Reported measurements

Task: give the experimental result for Te (zero-frequency limit, electronic part only, 298 K).
Answer: refractive index 5.3

Q: What refractive index has been measured for ZrSiO4 (at 589 nm, zircon, high to medium property gem zircon, greatest principal value)?
A: 1.984.

Q: What refractive index has been measured for ZnS (infrared ATR crystal)?
A: 2.26.

Task: give the experimental result for NH4H2PO4 (at 404.656 nm, relative to air, in the basal plane, 298 K).
Answer: refractive index 1.5397

Q: What refractive index has been measured for KNO3 (rhombic, greatest principal value)?
A: 1.5064.

Task: give the experimental result for SiO2 (quartz, mean of principal indices).
Answer: refractive index 1.54

Q: What refractive index has been measured for CaB2Si2O8 (at 671 nm, danburite, middle principal value)?
A: 1.63.

Task: give the experimental result for BaFe2Si2O7 (P21/c, at 589 nm, andremeyerite, natural crystal, minor Mn and Mg, greatest principal value).
Answer: refractive index 1.76

Q: What refractive index has been measured for Ge (amorphous, at 780 nm, 300 K)?
A: 4.73.

Task: give the experimental result for MgHPO4(H2O)3 (Pbca, at 589 nm, newberyite, middle principal value).
Answer: refractive index 1.518

Q: What refractive index has been measured for Li2CO3 (at 589 nm, monoclinic, greatest principal value, 298 K)?
A: 1.572.

Task: give the experimental result for BaSi2O5 (at 589 nm, sanbornite, greatest principal value).
Answer: refractive index 1.621

Q: What refractive index has been measured for (NH4)2Mg2(SO4)3 (P213, at 589 nm, efremovite)?
A: 1.55.

Task: give the experimental result for SiC.
Answer: refractive index 2.7

Q: What refractive index has been measured for CaO (at 589 nm, cubic)?
A: 1.83.

Q: What refractive index has been measured for BaCl2 (at 580 nm, thin-film databook value)?
A: 1.74.

Q: What refractive index has been measured for CuPbAsO4OH (Pnma, at 589 nm, duftite, middle principal value)?
A: 2.08.

Task: give the experimental result for Rb2Ni(SO4)2(H2O)6 (at 687 nm, middle principal value).
Answer: refractive index 1.4934

Q: What refractive index has been measured for LiNbO3 (at 700 nm)?
A: 2.272.

Task: give the experimental result for Ca9B26O34(OH)24Cl4(H2O)13 (P21, at 589 nm, ruitenbergite, least principal value).
Answer: refractive index 1.542

Task: give the experimental result for Sr2B11O16(OH)5(H2O) (at 589 nm, p-veatchite, middle principal value).
Answer: refractive index 1.553

Q: What refractive index has been measured for MnCa6(Be2OOH)2(Si3O10)2 (at 589 nm, harstigite, greatest principal value)?
A: 1.683.

Task: give the experimental result for ZnSe (polycrystal, approximate, hot-pressed, infrared).
Answer: refractive index 2.44

Task: give the experimental result for CdSe (at 1060 nm, hexagonal (6mm), along c, 293 K).
Answer: refractive index 2.56